KOs₂O₆
Band gap: 0 eV

Hg₃K
Band gap: 0 eV

K₃Ta₃B₂O₁₂
Band gap: 4.0 eV

K₄GeSe₄
Band gap: 2.46 eV